Experimental results

- LiF (for F): activation energy of diffusion (measured) 214 kJ/mol
- Pt (for Pt, 850 to 1265 K): activation energy of diffusion (measured) 258 kJ/mol
- Fe (Fm-3m, γ (fcc), for C): activation energy of diffusion (measured) 148 kJ/mol
- Zn (hcp, for Zn): activation energy of diffusion (measured) 91 kJ/mol
- In0.47Pd0.53 (polycrystal, for Pd, 996 to 1425 K): activation energy of diffusion (measured) 222 kJ/mol
- SmPO4 (P21/c, monazite, 3He, synthetic, for He): activation energy of diffusion (measured) 198 kJ/mol
- Ni (for Fe): activation energy of diffusion (measured) 255 kJ/mol